Laboratory data

[experimental] Pt0.6857Pd0.3143: melting point = 1650 °C
[experimental] Ca3(PO4)2 (α'): melting point = 1756 °C
[experimental] Li2WO4 (trigonal): melting point = 742 °C
[experimental] SeF4: melting point = -10 °C
[experimental] K2NO3OH: melting point = 236.5 °C
[experimental] Na5Er9F32 (congruent): melting point = 975 °C
[experimental] Cu (99.9 wt% Cu): melting point = 1085 °C
[experimental] Ca2Mg0.72Al0.56Si1.72O7 (melilite, minimum of solid solution series): melting point = 1385 °C
[experimental] Na2SO4(H2O)10 (incongruent, approximate): melting point = 32 °C
[experimental] NbCl5 (monoclinic): melting point = 205.8 °C
[experimental] CdCl2 (R-3m, C19): melting point = 564 °C
[experimental] CaFe2O4 (incongruent): melting point = 1205 °C
[experimental] SO3 (β): melting point = 32.3 °C
[experimental] Ni3Si (β3, incongruent (peritectic)): melting point = 1180 °C
[experimental] Ir: melting point = 2430 °C
[experimental] Fe2Si (congruent): melting point = 1215 °C
[experimental] Cu2FeGeS4 (high briartite): melting point = 990 °C
[experimental] La3Ga5SiO14 (langasite): melting point = 1470 °C
[experimental] FeAl3 (monoclinic, incongruent (peritectic)): melting point = 1157 °C
[experimental] CdSb (orthorhombic): melting point = 452 °C
[experimental] Se (rounded to nearest 10 C): melting point = 220 °C
[experimental] MnB4 (congruent): melting point = 2160 °C
[experimental] Ba3(B3O6)2 (congruent): melting point = 1095 °C
[experimental] Te6O11Cl2 (congruent): melting point = 585 °C
[experimental] WSi2 (I4/mmm, C11b): melting point = 2165 °C
[experimental] TlGaGe3S8 (monoclinic, incongruent): melting point = 777 °C
[experimental] W2C: melting point = 2877 °C
[experimental] Ir (Fm-3m, fcc): melting point = 2454 °C
[experimental] TlCl3 (YCl3 type, in closed vessel): melting point = 155 °C
[experimental] MnTe: melting point = 1150 °C
[experimental] FeS: melting point = 1187 °C
[experimental] Cu(NO3)2(H2O)3: melting point = 114 °C